| composition | density [g/cm³], experimental |
|---|---|
| Ag2S (acanthite) | 7.2 |
| BaSO3 (monoclinic, 298 K) | 4.44 |
| Fe0.78Al0.22 | 6.7 |
| Cr (298 K) | 7.197 |
| Al2O3 (ruby, Cr-doped, 1.6e19 cm-3) | 3.92 |
| Au (film, evaporated, annealed at 400 C) | 19.2 |
| Ta2O5 (tetragonal (high)) | 8.5 |
| (NH4)2SO4 (298 K) | 1.8 |
| NiFe0.86Ga0.38Al0.76O4 (Fd-3m, spinel) | 5.25 |
| ZrGeTe (tetragonal, directly measured, not X-ray) | 7.51 |
| CaMn(CO3)2 (kutnahorite) | 3.12 |
| GaAs (from 300 K density and measured thermal expansion, 1000 K) | 5.249 |
| FeBr3 | 4.5 |
| Te (A8, 293 K) | 6.235 |
| K3Cu8S6 (monoclinic) | 4.24 |
| ZnO (powder, pigment, relative density) | 5.6 |
| ScNi6Ge6 (P6/mmm) | 7.72 |
| Cu2GeS3 (monoclinic, calculated from X-ray cell) | 4.413 |
| Ca3Er2Sn3S12 (hexagonal, calculated from X-ray cell) | 4.51 |
| Ag0.93Pt0.07 (12 wt% Pt) | 11.23 |
| Fe2Al9Si4O22(OH)2 (C2/m, staurolite, 298 K) | 3.825 |
| NpBr3 (β, orthorhombic) | 6.62 |
| Sr(IO3)2 (triclinic, 288 K) | 5.045 |
| Mg0.61Fe0.39Al2(PO4)2(OH)2 (lazulite, natural mineral, Mg:Fe from its analysis) | 3.19 |
| Sr2SiO4 (Pnma, orthorhombic) | 4.506 |
| CsMnCl3(H2O)2 (Pcca, 293 K) | 2.84 |
| Al2O3 (whisker, printed as specific gravity) | 4 |
| Ag8GeS6 (argyrodite, natural mineral, Bolivia) | 6.27 |
| CuBGeS4 (tetragonal, calculated from lattice parameters) | 3.07 |
| KHS (R-3m, rhombohedral, directly measured, not from X-rays) | 1.69 |
| Fe3Al2Si3O12 (Ia-3d, almandine (garnet), printed as specific gravity) | 4.33 |
| Cu0.9426Mn0.0574 (290 K) | 8.8375 |